[lab-measured] SbBr3: formation enthalpy = -260 kJ/mol
[lab-measured] CePt (298 K): formation enthalpy = -208 kJ/mol
[lab-measured] Cs2S2O5 (298 K): formation enthalpy = -1520 kJ/mol
[lab-measured] UO3: formation enthalpy = -1220 kJ/mol
[lab-measured] YPd (298 K): formation enthalpy = -190 kJ/mol
[lab-measured] NbF5 (monoclinic, 298 K): formation enthalpy = -1810 kJ/mol
[lab-measured] RbBr (Fm-3m, B1, 298 K): formation enthalpy = -389 kJ/mol
[lab-measured] Ca(N3)2 (orthorhombic): formation enthalpy = 14 kJ/mol